Measurements on BN (hexagonal, graphite-type, 298 K) yield a formation enthalpy of -60.7 kcal/mol.
Measurements on BeB2 (298 K) yield a formation enthalpy of -15.5 kcal/mol.
Measurements on MnO (manganosite, 298 K) yield a formation enthalpy of -92.1 kcal/mol.
By experiment, one obtains for LiF (Fm-3m, rock-salt) a formation enthalpy of -146.3 kcal/mol.
Measurements on MnSiO3 (298 K) yield a formation enthalpy of -302 kcal/mol.
By experiment, one obtains for Na2SiO3 (amorphous, 298 K) a formation enthalpy of -368.1 kcal/mol.
Measurements on MgS yield a formation enthalpy of -82 kcal/mol.
Measurements on PrAs (Fm-3m, NaCl structure) yield a formation enthalpy of -73.4 kcal/mol.